Laboratory data

[lab-measured] Cs2SnI2Cl2 (I4/mmm, powder, diffuse reflectance): optical gap = 2.6 eV
[lab-measured] Cu2FeSnSe4 (I-42m, film, stannite, approximate, film grown at 350 C, UV-visible spectrophotometry): optical gap = 1.1 eV
[lab-measured] CdS (film, direct, magnetron sputtered at 330 °C, optical absorption edge, 300 K): optical gap = 2.5 eV
[lab-measured] Ag8GeS6 (α'', photoconductivity red edge, 293 K): optical gap = 1.4 eV
[lab-measured] InSb (near-intrinsic, 300 K): optical gap = 0.2 eV
[lab-measured] ZrS3 (P21/m, monoclinic, optical transmission): optical gap = 2.2 eV
[lab-measured] CdIn2S4 (Fd-3m, powder, spinel, undoped, absorption edge at 600 nm, hydrothermal porous microspheres, UV-Vis diffuse reflectance): optical gap = 2.1 eV
[lab-measured] SnS (P213, film, cubic): optical gap = 1.6 eV
[lab-measured] La2SiO5 (Dy3+ doped phosphor, diffuse reflectance): optical gap = 4.9 eV
[lab-measured] Sn0.91Sb0.09O2 (film, nominal 9 mol% Sb doping): optical gap = 4.4 eV
[lab-measured] CdS (film, In-doped, spray-deposited at 355 °C, optical transmittance): optical gap = 2.4 eV
[lab-measured] ZnGeN2 (Pna21, film, orthorhombic Pna21, approximate, PLE peak, MOCVD film on sapphire, unintentionally n-type, photoluminescence excitation, 298 K): optical gap = 3.4 eV